Reported measurements

As measured, Al2SiO5 (Pnma, sillimanite, 298 K) is found to have a volume thermal expansion coefficient of 11 10⁻⁶/K.
As measured, CaCO3 (R-3c, calcite) is found to have a volume thermal expansion coefficient of 18 10⁻⁶/K.
As measured, Zr (100 K) is found to have a volume thermal expansion coefficient of 11.7 10⁻⁶/K.
Zn (298 K) was studied experimentally, and its volume thermal expansion coefficient equals 89.3 10⁻⁶/K.
As measured, Na (293 K) is found to have a volume thermal expansion coefficient of 213.64 10⁻⁶/K.
As measured, Fe (1073 K) is found to have a volume thermal expansion coefficient of 46.1 10⁻⁶/K.
As measured, Ca0.015Mg0.305Fe0.68SiO3 (ferrohypersthene, 293 to 1123 K) is found to have a volume thermal expansion coefficient of 43.8 10⁻⁶/K.
As measured, Fe2O3 (R-3c, hematite) is found to have a volume thermal expansion coefficient of 24.2 10⁻⁶/K.
AlPO4 (α-berlinite, undoped) was studied experimentally, and its volume thermal expansion coefficient equals 43.8 10⁻⁶/K.
As measured, Mn (298 K) is found to have a volume thermal expansion coefficient of 69 10⁻⁶/K.
As measured, KMgF3 is found to have a volume thermal expansion coefficient of 60 10⁻⁶/K.
As measured, Mg3Al2Si3O12 (pyrope, 298 K) is found to have a volume thermal expansion coefficient of 19 10⁻⁶/K.